| composition | cohesive energy [kJ/mol], measured |
|---|---|
| Na (sublimation enthalpy at 298.15 K, 298 K) | 108 |
| Mg (sublimation enthalpy to atoms) | 147.1 |
| LiF | 850 |
| Eu (enthalpy of sublimation at 298 K, 298 K) | 177.4 |
| In (sublimation enthalpy) | 243 |
| Nb (enthalpy of atomisation) | 721.3 |
| ZnSO4 (atomisation enthalpy at 298 K, 298 K) | 2389 |
| Li (sublimation enthalpy) | 160 |
| Cr (standard atomization enthalpy) | 398 |
| SiO2 (coesite, enthalpy of atomisation from thermochemical data, 298 K) | 1853.9 |
| B (enthalpy of atomisation at 298.15 K, 298 K) | 565 |
| P4O10 (enthalpy of atomisation at 298 K, 298 K) | 6734.3 |